When NaF (90 to 300 K) is measured, the linear thermal expansion coefficient is 23 10⁻⁶/K.
Researchers measured Cr (293 K) and found that its linear thermal expansion coefficient is 4.1 10⁻⁶/K.